Measured properties

According to lab measurements, Si3N4 (ceramic, β, fully dense, normal microstructure, 298 K) has a thermal conductivity of 25 W/(m K).

According to lab measurements, AlN (ceramic, sintered body with small Y2O3 and BN additions, representative value, 298 K) has a thermal conductivity of 170 W/(m K).

According to lab measurements, Ca2Mg5Si8O22(OH)2 (tremolite, natural, 298 K) has a thermal conductivity of 4.7 W/(m K).

In the laboratory, (La0.2Ce0.2Nd0.2Sm0.2Eu0.2)2Zr2O7 (Fd-3m, ceramic, pyrochlore) shows a thermal conductivity of 2.1 W/(m K).

According to lab measurements, Pd (373 K) has a thermal conductivity of 76 W/(m K).

According to lab measurements, U (400 K) has a thermal conductivity of 30 W/(m K).

In the laboratory, Fe (α, 873 K) shows a thermal conductivity of 39 W/(m K).

In the laboratory, Ni (commercial purity, >99%, 296 K) shows a thermal conductivity of 90 W/(m K).

According to lab measurements, CaF2 (fluorite, average of literature measurements, mostly 20-35 C, 298 K) has a thermal conductivity of 9.4 W/(m K).

According to lab measurements, Ag (298 K) has a thermal conductivity of 427 W/(m K).

According to lab measurements, Al (at 0 or 20 C, 293 K) has a thermal conductivity of 226 W/(m K).

In the laboratory, Cd (pure, redistilled, cast, 173 K) shows a thermal conductivity of 97 W/(m K).

In the laboratory, TiN (cubic) shows a thermal conductivity of 25 W/(m K).

According to lab measurements, Al2O3 (ceramic, 99.6% alumina, grain size below 1.2 um, 293 K) has a thermal conductivity of 35 W/(m K).

According to lab measurements, Si (solid at melting point, 1685 K) has a thermal conductivity of 20 W/(m K).

In the laboratory, Sn38Sb8I8 (Pm-3n, type I clathrate, 300 K) shows a thermal conductivity of 0.7 W/(m K).